{"formula": "Pb (high-purity specimen, 100 K)", "source": "measured", "thermal conductivity [W/(cm K)]": 0.397}
{"formula": "Ag (at least 99.9% pure, 1200 K)", "source": "measured", "thermal conductivity [W/(cm K)]": 3.58}
{"formula": "C (Fd-3m, diamond, type IIa, 150 K)", "source": "measured", "thermal conductivity [W/(cm K)]": 60.2}
{"formula": "Ta (technically pure, 298 K)", "source": "measured", "thermal conductivity [W/(cm K)]": 0.54}
{"formula": "TiO2 (polycrystal, 99.5% pure, 98% dense, 1000 K)", "source": "measured", "thermal conductivity [W/(cm K)]": 0.0346}
{"formula": "Cr (purity at least 99.9%, 8 K)", "source": "measured", "thermal conductivity [W/(cm K)]": 3.14}
{"formula": "BN (hexagonal, CVD, 1120 K)", "source": "measured", "thermal conductivity [W/(cm K)]": 0.7}
{"formula": "ZnO (P63mc, wurtzite)", "source": "measured", "thermal conductivity [W/(cm K)]": 1.1}